Forbidden gap
- Pd2HfAl: 0 eV
- PrV2Al20: 0 eV